| formula | Néel temperature [K], measured |
|---|---|
| FeOOH (γ) | 73 |
| PbFe0.5Nb0.5O3 (R3, polycrystal, rhombohedral perovskite) | 158 |
| UIr2Si2 (P4/nmm, CaBe2Ge2 type) | 4.9 |
| U2Ni2In (P4/mbm, Mo2FeB2 type) | 15 |
| Fe0.99O | 196 |
| FeUO4 (Pbcn, orthorhombic Pbcn, upper transition, to non-collinear antiferromagnetic state) | 55 |
| CeRu2Al10 (Cmcm, YbFe2Al10 type) | 27 |
| Dy3Al5O12 (garnet) | 2.53 |